Experimental results

Experiment gives SiO2 (quartz (trigonal, low-temperature)) a density of 2.65 g/cm³.
Experiment gives Pb3(TeO3)2Br2 (monoclinic, calculated from X-ray cell) a density of 7.295 g/cm³.
Experiments find that TlI (298 K) has a density of 7.1 g/cm³.
Experiments find that Mg2SiO4 (forsterite) has a density of 3.24 g/cm³.
Experiment gives Si3N4 (Fd-3m, γ, spinel) a density of 4.03 g/cm³.
Experiment gives CuSCN a density of 2.8 g/cm³.
Experiment gives ZrO2 (cubic, approximate) a density of 6.09 g/cm³.
Experiment gives ZnSnP2 (I-42d, chalcopyrite, from lattice constants) a density of 4.53 g/cm³.
Experiment gives Tb(OH)3 a density of 5.72 g/cm³.
Experiments find that FeSbS (P21/c, gudmundite, calculated from measured X-ray cell) has a density of 6.91 g/cm³.
Experiment gives CuSe (298 K) a density of 5.99 g/cm³.
Experiments find that Si3N4 (P63/m, β) has a density of 3.192 g/cm³.